| composition | refractive index, lab-measured |
|---|---|
| Al2O3 (ruby, red light, 0.05 wt% Cr2O3 doped, along c) | 1.8 |
| Mg2P2O7 (at 589 nm, monoclinic, least principal value) | 1.6 |
| CaAl2Si6O16(H2O)4 (at 589 nm, yugawaralite, greatest principal value) | 1.5 |
| SiO2 (at 589 nm, alpha-quartz, along c) | 1.6 |
| UO3(H2O)2 (Pbca, at 589 nm, paraschoepite, greatest principal value) | 1.8 |
| CsGaOCO3(H2O) (at 589 nm, least principal value) | 1.6 |
| KH2PO4 (I-42d, at 213.9 nm, tetragonal, along c) | 1.5 |
| Ge (Fd-3m, at 826.6 nm, diamond) | 4.7 |
| Y2.91Pb0.09Fe5O12 (film, epitaxial on GGG) | 2.2 |
| InAs (F-43m, zincblende, at the bandgap wavelength) | 3.5 |
| CaAl2Si4O12(H2O)6 (at 589 nm, chabazite, mean of ordinary and extraordinary) | 1.5 |
| CrO3 (film, at 193 nm) | 1.6 |
| NaH2AsO4(H2O) (at 535 nm, orthorhombic, middle principal value) | 1.6 |
| NiSiF6(H2O)6 (at 656 nm, in the basal plane) | 1.4 |
| Pb5(VO4)3Cl (at 589 nm, vanadinite, greatest principal value) | 2.4 |
| ZrO2 (at 589 nm, baddeleyite) | 2.2 |